Experimental results

In the laboratory, Mg2SiO4 (Pnma, polycrystal, olivine structure, bulk density 3.164 g/cm3) shows a transverse speed of sound of 4.9 km/s.
In the laboratory, Er (293 K) shows a transverse speed of sound of 1.8 km/s.
According to lab measurements, Al23O27N5 (Fd-3m, ceramic, spinel) has a transverse speed of sound of 5.9 km/s.
In the laboratory, Mg2SiO4 (polycrystal, β, 298 K) shows a transverse speed of sound of 5.6 km/s.
In the laboratory, GaAs (F-43m, zincblende, piezoelectrically active TA mode, along [110]) shows a transverse speed of sound of 3.4 km/s.
In the laboratory, Zn4Si2O7(OH)2(H2O) (hemimorphite, isotropic aggregate, from Hill average of measured single-crystal moduli, 298 K) shows a transverse speed of sound of 2.8 km/s.
According to lab measurements, Mg2SiO4 (forsterite, displacement along [001], along [010]) has a transverse speed of sound of 4.6 km/s.
In the laboratory, ZnO shows a transverse speed of sound of 3 km/s.